| composition | linear thermal expansion coefficient [10⁻⁶/K], lab-measured |
|---|---|
| Cr (Im-3m, bcc, 293 K) | 6.2 |
| InSb (provisional recommended value, 293 K) | 5 |
| Na2Zr2SiP2O12 (NaSICON, along a, 298 to 1273 K) | -2.17 |
| PbI2 (along a) | 40 |